{"formula": "AcOF (cubic)", "source": "measured", "unit cell": "a = 5.931 Å"}
{"formula": "GaN (F-43m, zincblende)", "source": "measured", "unit cell": "a = 4.53 Å"}
{"formula": "CrSb2 (loellingite)", "source": "measured", "unit cell": "a = 6.027 Å"}
{"formula": "ErCo3B2 (P6/mmm, 298 K)", "source": "measured", "unit cell": "c = 3.029 Å"}
{"formula": "NaVO3(H2O)2 (munirite)", "source": "measured", "unit cell": "a = 16.72 Å, b = 3.636 Å, c = 8.015 Å"}
{"formula": "RbFeF3 (Pm-3m, powder, cubic perovskite, 298 K)", "source": "measured", "unit cell": "a = 4.174 Å"}
{"formula": "ScMnO3 (hexagonal)", "source": "measured", "unit cell": "a = 5.826 Å, c = 11.18 Å"}
{"formula": "TiAl (tetragonal)", "source": "measured", "unit cell": "a = 3.99 Å, c = 4.07 Å"}
{"formula": "PuVO3 (GdFeO3 type)", "source": "measured", "unit cell": "a = 5.48 Å, b = 5.61 Å, c = 7.78 Å"}
{"formula": "CaMg(CO3)2 (R-3, dolomite)", "source": "measured", "unit cell": "c = 15.984 Å"}
{"formula": "KTi3NbO9 (BaTi4O9 type)", "source": "measured", "unit cell": "a = 14.865 Å, b = 3.785 Å, c = 6.392 Å"}
{"formula": "La (Fm-3m, β fcc, phase stable above 330 C)", "source": "measured", "unit cell": "a = 5.296 Å"}
{"formula": "Cu2O(SO4) (dolerophanite, 298 K)", "source": "measured", "unit cell": "a = 9.355 Å, c = 7.628 Å"}
{"formula": "La0.7Sr0.3MnO3 (pseudocubic, pseudocubic cell)", "source": "measured", "unit cell": "a = 3.88 Å"}
{"formula": "Bi2Sr2CuO6 (2201 structure, orthorhombic)", "source": "measured", "unit cell": "a = 5.4 Å, b = 5.4 Å, c = 24.4 Å"}
{"formula": "K2V2P8O24 (Ga2K2P8O24 type)", "source": "measured", "unit cell": "a = 5.223 Å, b = 12.277 Å, c = 16.867 Å"}
{"formula": "CoCl2 (R-3m, CdCl2 type, 298 K)", "source": "measured", "unit cell": "a = 3.553 Å, c = 17.41 Å"}
{"formula": "Fe3B6Ni20 (Fm-3m, Cr23C6 type)", "source": "measured", "unit cell": "a = 10.501 Å"}
{"formula": "Tb (P63/mmc, hcp (A3))", "source": "measured", "unit cell": "a = 3.6 Å, c = 5.67 Å"}
{"formula": "Cu2GeSe3 (tetragonal)", "source": "measured", "unit cell": "a = 5.595 Å"}
{"formula": "Fe1.87La2S5 (Fe-vacancy superstructure)", "source": "measured", "unit cell": "a = 4 Å, b = 49.508 Å, c = 11.308 Å"}
{"formula": "Zr (β, cI2)", "source": "measured", "unit cell": "a = 3.609 Å"}
{"formula": "Bi0.6667Cu3Ti3.76O11.52 (Im-3, ceramic)", "source": "measured", "unit cell": "a = 7.42 Å"}
{"formula": "Na0.90Fe0.90Ti1.10O4", "source": "measured", "unit cell": "a = 9.248 Å, b = 2.973 Å, c = 11.344 Å"}